Measured properties

According to lab measurements, TiC (Fm-3m, NaCl type, sintered, indicative value) has a Vickers hardness of 3200 kgf/mm².
According to lab measurements, Ti2N (film, 0.25 N load, 4 um film, low-pressure plasma deposition at 300 C) has a Vickers hardness of 1400 kgf/mm².
In the laboratory, La (polycrystal, approximate, evaluated value, 298 K) shows a Vickers hardness of 40 kgf/mm².
According to lab measurements, TiC (approximate) has a Vickers hardness of 2800 kgf/mm².
In the laboratory, Pt0.883Ga0.091Pd0.026 (polycrystal, solution treated 1000 C 0.5 h, single phase, 298 K) shows a Vickers hardness of 185 kgf/mm².
According to lab measurements, BeAlSiO4(OH) (P21/c, euclase, 100 g load) has a Vickers hardness of 1310 kgf/mm².
In the laboratory, Rh0.38Cu0.62 (microhardness, HV0.02) shows a Vickers hardness of 304 kgf/mm².
According to lab measurements, Al2O3 (R-3c, ceramic, α, >99.9% pure, 500 g load) has a Vickers hardness of 1930 kgf/mm².
According to lab measurements, Ni4B3 (o-Ni4B3, orthorhombic) has a Vickers hardness of 1480 kgf/mm².
In the laboratory, Pt0.899Ir0.101 (annealed, 10 wt% Ir) shows a Vickers hardness of 120 kgf/mm².
In the laboratory, Co (polycrystal, cast, 99.65% Co, 294 K) shows a Vickers hardness of 126 kgf/mm².
According to lab measurements, ZnMn3O7(H2O)3 (chalcophanite, natural mineral, 100 g load, parallel to cleavage) has a Vickers hardness of 124 kgf/mm².
In the laboratory, Al2O3 shows a Vickers hardness of 2100 kgf/mm².
In the laboratory, SiC (ceramic, hot-pressed, 3.15-3.17 g/cm3) shows a Vickers hardness of 3000 kgf/mm².
According to lab measurements, Au has a Vickers hardness of 26 kgf/mm².
According to lab measurements, Pd1.99As0.81Bi0.20 (palladobismutharsenide, average, 25 g load) has a Vickers hardness of 450 kgf/mm².
In the laboratory, Zr0.92Er0.08O1.96 (polycrystal, tetragonal, arc-melted, 50 g load, nominal composition) shows a Vickers hardness of 1700 kgf/mm².
In the laboratory, Rh (99.6% purity, vacuum annealed 1.5 h at 1600 C, 293 K) shows a Vickers hardness of 127 kgf/mm².
According to lab measurements, Ce (as cast, 298 K) has a Vickers hardness of 37 kgf/mm².
According to lab measurements, B4C (rhombohedral) has a Vickers hardness of 5000 kgf/mm².
According to lab measurements, U (polycrystal, 99.95% pure, coarse grained, cast) has a Vickers hardness of 187 kgf/mm².
According to lab measurements, Mo (Im-3m, bcc, annealed) has a Vickers hardness of 230 kgf/mm².
According to lab measurements, La has a Vickers hardness of 40 kgf/mm².
In the laboratory, Mo (annealed, 298 K) shows a Vickers hardness of 160 kgf/mm².